Reported measurements

CrCl2 (rutile type, the other two bonds of the octahedron, for Cr-Cl) by measurement -> bond length 2.9 Å
La (hcp, for La-La) by measurement -> bond length 3.8 Å
PdPS (PdPS type, for P-S) by measurement -> bond length 2.1 Å
Mn(NH2)2 (tetrahedral metal coordination, for Mn-N) by measurement -> bond length 2.1 Å
NaAlSi3O8 (P-1, low albite, mean distance, four-coordinated Al, for Al-O, 300 K) by measurement -> bond length 1.7 Å
K2CrO4 (Pnma, one of three listed Cr-O distances, for Cr-O) by measurement -> bond length 1.6 Å
Be2BO3(OH) (average in BeO4 groups, for Be-O) by measurement -> bond length 1.6 Å
RbMnCl3(H2O)2 (Pcca, α, shortest Rb-Cl distance, for Rb-Cl) by measurement -> bond length 3.4 Å
GeO2 (cristobalite, for Ge-O) by measurement -> bond length 1.8 Å
AsF5 (equatorial bond, for As-F) by measurement -> bond length 1.7 Å
AlN (P63mc, wurtzite, bond along c, for Al-N, along c) by measurement -> bond length 1.9 Å
In2Mo6Se6 (hexagonal chain compound, mean of shortest intracluster distances, spread 0.03 A, for Mo-Mo) by measurement -> bond length 2.7 Å
MnB4 (C2/m, for B-B) by measurement -> bond length 1.7 Å
Ge (crystalline, for Ge-Ge) by measurement -> bond length 2.5 Å
GaSb (F-43m, zincblende, derived from lattice constant, for Ga-Sb, 291 K) by measurement -> bond length 2.6 Å
(UOS)4LuS (I4/mmm, for Lu-S) by measurement -> bond length 2.6 Å